Experiment gives (Pd0.67Ag0.33)0.99Fe0.01 a Curie-Weiss temperature of 8.5 K.

Experiments find that Fe0.830Al0.170 (Curie-Weiss fit between 1350 and 1500 K) has a Curie-Weiss temperature of 1059 K.